Values from experiment

[measured] ZrSiO4 (298 K): formation enthalpy = -2022.1 kJ/mol